Values from experiment

Researchers measured V (Im-3m, bcc, adiabatic, 300 K) and found that its bulk modulus is 155 GPa.

Researchers measured TlSe (I4/mcm, polycrystal, TlSe type (TlSe I), 298 K) and found that its bulk modulus is 26.8 GPa.

When TiB2 (hexagonal) is measured, the bulk modulus is 244 GPa.

When V3Ge (A15, adiabatic, 4 K) is measured, the bulk modulus is 176.7 GPa.

When CdTe (F-43m, zincblende) is measured, the bulk modulus is 42 GPa.

Researchers measured NaF (Fm-3m, NaCl type, mean cation polyhedral modulus, equals crystal's by symmetry) and found that its bulk modulus is 45 GPa.

Researchers measured Ir (Fm-3m, fcc, isothermal, 298 K) and found that its bulk modulus is 355.3 GPa.

Researchers measured AgMg (beta', 350 K) and found that its bulk modulus is 64.8 GPa.

When Fe3O4 (Fd-3m, powder, spinel, isothermal, third-order Birch-Murnaghan fit, 298 K) is measured, the bulk modulus is 184 GPa.

Researchers measured Fe3S (I-4, tetragonal, Cr3P type, isothermal, K' fixed at 4, 300 K) and found that its bulk modulus is 150 GPa.

Researchers measured La2CuO4 (powder, orthorhombic distorted K2NiF4 type) and found that its bulk modulus is 150 GPa.

When Ca0.75Fe4Sb12 (Im-3, polycrystal, skutterudite, 99% dense, 298 K) is measured, the bulk modulus is 73 GPa.

When Au (0 K) is measured, the bulk modulus is 180.3 GPa.

When Mg1.76Fe0.24SiO4 (Fd-3m, ringwoodite, adiabatic, hydrous with 1.00 wt% H2O) is measured, the bulk modulus is 177 GPa.

Researchers measured Na (extrapolated to 0 K, 0 K) and found that its bulk modulus is 7.63 GPa.

When TiC is measured, the bulk modulus is 240 GPa.

When Fe (bcc) is measured, the bulk modulus is 168 GPa.

Researchers measured CsCl and found that its bulk modulus is 18 GPa.

Researchers measured K0.8Na0.2AlSi3O8 (hollandite-I (liebermannite), K' = 4, decompression data included, 298 K) and found that its bulk modulus is 198 GPa.

When KCl (sylvite, adiabatic, from single-crystal constants, 298 K) is measured, the bulk modulus is 18.1 GPa.

Researchers measured P (powder, orthorhombic) and found that its bulk modulus is 36 GPa.

Researchers measured Si (isothermal, 298 K) and found that its bulk modulus is 100.75 GPa.

When Mg1.50Fe0.50SiO4 (Imma, wadsleyite, 298 K) is measured, the bulk modulus is 173 GPa.

Researchers measured NaCl (936 K) and found that its bulk modulus is 13.54 GPa.